Experimental results

Experiment gives H6V4O10 (häggite) a unit cell of a = 12.17 Å, b = 2.99 Å, c = 4.83 Å.

Experiments find that Pd (fcc, 298 K) has a unit cell of a = 3.881 Å.

Experiments find that BiAsO4 (tetragonal) has a unit cell of a = 5.09 Å, c = 11.724 Å.

Experiment gives PdP2 (PdP2 type, 298 K) a unit cell of c = 6.207 Å.

Experiment gives Cr2F5 (monoclinic, 298 K) a unit cell of a = 7.77 Å.

Experiments find that Na2Ca4Al10Si26O72(H2O)28 (stilbite, natural mineral) has a unit cell of a = 13.681 Å, b = 18.128 Å, c = 11.3 Å.

Experiments find that CoCr2Te4 (monoclinic) has a unit cell of a = 6.7 Å, b = 3.76 Å, c = 12.53 Å.

Experiment gives Ca0.25Er3.75(Si2O7)Se2.75Cl0.25 (tetragonal) a unit cell of a = 11.777 Å, c = 13.765 Å.

Experiment gives Bi2Mo2O9 (β, orthorhombic) a unit cell of a = 10.79 Å, b = 11.89 Å, c = 11.86 Å.

Experiment gives TiCu3 (TiCu3 type, orthorhombic) a unit cell of a = 5.166 Å.

Experiment gives WBe12 (I4/mmm, ThMn12 type) a unit cell of a = 7.22 Å, c = 4.224 Å.

Experiments find that TiO2 (brookite) has a unit cell of a = 9.14 Å, b = 5.44 Å, c = 5.15 Å.